Experimental results

compound, source, refractive index
"TiO2 (at 488 nm, 298 K)", experimental, 2.9
"GaAs (at 871 nm, at the band-gap wavelength, 300 K)", experimental, 3.65